Laboratory data

By experiment, one obtains for CrO2 (tetragonal) a Curie temperature of 396 K.
Measurements on SmFe4Sb12 (polycrystal, filled skutterudite, sample probably Sm-deficient) yield a Curie temperature of 45 K.
By experiment, one obtains for Fe2P a Curie temperature of 221 K.
By experiment, one obtains for Pr0.63Pb0.37MnO3 (distorted perovskite) a Curie temperature of 215 K.
Measurements on Fe3Si (Fm-3m, DO3) yield a Curie temperature of 823 K.
Measurements on Cr3Te4 (monoclinic) yield a Curie temperature of 329 K.
Measurements on GdNi4B yield a Curie temperature of 36 K.
Measurements on Y3In0.5Fe4.5O12 yield a Curie temperature of 444 K.
Measurements on (Bi0.92Mn0.08)2Se3 (film, bulk, out-of-plane field) yield a Curie temperature of 5.5 K.
By experiment, one obtains for BaFe12O19 (P63/mmc, film, M-type hexaferrite, epitaxial film by alternating-target laser ablation, annealed at 1050 C) a Curie temperature of 738 K.
Measurements on MnPt3 (Pm-3m, Cu3Au type, atomically ordered) yield a Curie temperature of 395 K.
Measurements on Ca2CrWO6 (B-site ordered perovskite) yield a Curie temperature of 143 K.
By experiment, one obtains for (NH4)2CuBr4(H2O)2 (tetragonal) a Curie temperature of 1.83 K.
By experiment, one obtains for NpC (Fm-3m, NaCl type, transition to antiferromagnetic phase) a Curie temperature of 220 K.
By experiment, one obtains for Ni0.65Rh0.35 (approximate composition, about 35 at.% Rh) a Curie temperature of 44 K.
By experiment, one obtains for La0.6Bi0.4Mn0.6Fe0.4O3 (Pnma, polycrystal, orthorhombic perovskite, glassy ferromagnet, AFM-like transition near 60 K) a Curie temperature of 95 K.
Measurements on Fe2O3 (ferrimagnetic form) yield a Curie temperature of 948 K.
Measurements on Mn2SnO4 (spinel) yield a Curie temperature of 53 K.
Measurements on YFe10.5W1.5 (I4/mmm, ThMn12 type) yield a Curie temperature of 500 K.
By experiment, one obtains for Cd0.1Fe1.9SnS4 a Curie temperature of 338 K.
By experiment, one obtains for VI3 (R-3) a Curie temperature of 46 K.
By experiment, one obtains for Ni3Al (Pm-3m, polycrystal, Cu3Au type, approximate) a Curie temperature of 41 K.
By experiment, one obtains for Fe70Ni30 (Fm-3m, fcc (γ)) a Curie temperature of 250 K.
Measurements on Sr2FeMoO6 (ferrimagnetic, approximate) yield a Curie temperature of 450 K.